formula, source, refractive index
"Al (film, at 2500 nm, indicative, varies with preparation)", measured, 3.25
Fe2O3 (approximate), measured, 3
"Al2O3 (amorphous, film, sol-gel coating)", measured, 1.62
"NaBr (at 589 nm, cubic)", measured, 1.642
"LiNbO3 (at 404.63 nm, congruent composition, Li/Nb = 0.946, along c)", measured, 2.326
NaF (at 768 nm), measured, 1.3231
"PbO(UO3)(SiO2)(H2O) (at 589 nm, kasolite, greatest principal value)", measured, 1.967
"Ca2Mg5Si8O22(OH)2 (at 589 nm, tremolite, natural mineral, greatest principal value)", measured, 1.6239